Co (to 6 neighbours in adjacent layers, for Co-Co, 298 K) by measurement -> bond length 2.497 Å
Pd84Si16 (amorphous, for Pd-Pd) by measurement -> bond length 2.76 Å
CuS (P63/mmc, covellite, tetrahedral CuS4, three bonds, for Cu-S) by measurement -> bond length 2.302 Å
LiMnAs (P4/nmm, LiMnP type, for Li-As) by measurement -> bond length 2.66 Å
RbBi(SCN)4 (average over four S-bonded thiocyanates, for Bi-S) by measurement -> bond length 2.785 Å
Fe2SiO4 (Pnma, olivine type, T-O(3) bond of tetrahedron, for Si-O) by measurement -> bond length 1.633 Å
Dy2O3 (Mn2O3 type, mean M-O distance, six-coordinate metal, for Dy-O) by measurement -> bond length 2.27 Å
HgCr2S4 (Fd-3m, powder, spinel, octahedral site, for Cr-S) by measurement -> bond length 2.406 Å
NpSi2 (I41/amd, α-ThSi2 type, for Si-Si) by measurement -> bond length 2.28 Å
KXeO3F (shorter of two bridging Xe-F distances, for Xe-F) by measurement -> bond length 2.36 Å
Na (Im-3m, bcc, for Na-Na) by measurement -> bond length 3.66 Å
FeSO4(OH)(H2O)2 (Pnma, parabutlerite, shortest Fe-O, for Fe-O) by measurement -> bond length 1.965 Å